Laboratory data

formula & method & refractive index \\
\hline
CaCO3 (powder, at 589 nm, average index) & experiment & 1.57 \\
BaSO4 (at 589 nm, orthorhombic, least principal value, 298 K) & experiment & 1.6362 \\
BaSO4 (at 589 nm, barite, least principal value) & experiment & 1.634 \\
Nd2O3 (film, at 2000 nm, substrate at 300 C during deposition) & experiment & 1.95 \\
Al2O3 (R-3c, at 587.6 nm, ruby, ruby, 0.05 wt% Cr, along c, 295 K) & experiment & 1.7601 \\
ThSiO4 (P21/c, at 589 nm, huttonite, synthetic, greatest principal value) & experiment & 1.93 \\
LiNbO3 (at 3390 nm, trigonal 3m, in the basal plane) & experiment & 2.136 \\
Mg6Cr2(OH)16CO3(H2O)4 (at 589 nm, stichtite, in the basal plane) & experiment & 1.55 \\
CaCO3 (R-3c, at 1946 nm, calcite, in the basal plane) & experiment & 1.626 \\
SiO2 (at 589 nm, low-temperature quartz, mean index) & experiment & 1.547 \\
CaMgSi2O6 (C2/c, at 589 nm, diopside, natural gem, some Fe replaces Mg, approximate, least principal value) & experiment & 1.68 \\
CaTiO3 (perovskite, mean index) & experiment & 2.34 \\
Na0.784Ca0.216Al1.216Si2.784O8 (at 589 nm, plagioclase (oligoclase), high-temperature, least principal value) & experiment & 1.5386 \\
CaCO3 (at 589 nm, calcite, along c, 293 K) & experiment & 1.486 \\
InP (at 619.9 nm, 740 K) & experiment & 3.6495 \\
Mn3O4 (hausmannite, lithium light, in the basal plane) & experiment & 2.46 \\
Ca4Al2O6(SO4)(H2O)12 (at 589 nm, monosulphate 12-hydrate, hexagonal, in the basal plane) & experiment & 1.504 \\
MgF2 (at 589 nm, sellaite, single listed index) & experiment & 1.378 \\
KTaO3 (at 633 nm) & experiment & 2.229 \\
ZnS (at 400 nm, hexagonal, along c) & experiment & 2.564 \\
Cs2SeO4 (at 589 nm) & experiment & 1.59 \\
Al4(SO4)(OH)10(H2O)5 (at 589 nm, felsöbányaite, least principal value) & experiment & 1.516 \\
NH4Nd(SO4)2(H2O)4 (at 589 nm, greatest principal value) & experiment & 1.549 \\
TiO2 & experiment & 2.58 \\